Experiments find that Zr (P63/mmc, hcp, textured rod samples, in the basal plane, 1133 K) has a Young's modulus of 38 GPa. Experiment gives SiC (whisker, along its axis) a Young's modulus of 450 GPa. Experiments find that Pt0.678Rh0.322 (20 wt% Rh) has a Young's modulus of 215 GPa. Experiments find that Be (polycrystal, hot isostatically pressed, grade I-70H) has a Young's modulus of 303 GPa.